Reported measurements

- Os (373 K): thermal conductivity (measured) 85 W/(m K)
- CaF2 (crystal 1, 319 K): thermal conductivity (measured) 9.1 W/(m K)
- Ni (listed for metal coatings, 298 K): thermal conductivity (measured) 90.7 W/(m K)
- PbTe (n-type doped, total, maximum literature value, 298 K): thermal conductivity (measured) 3.1 W/(m K)
- NiO (nonporous, 673 K): thermal conductivity (measured) 7.159 W/(m K)
- AlN (ceramic, typical recommended value, 298 K): thermal conductivity (measured) 170 W/(m K)
- Ag (373 K): thermal conductivity (measured) 415 W/(m K)
- Nb3B2 (300 K): thermal conductivity (measured) 12 W/(m K)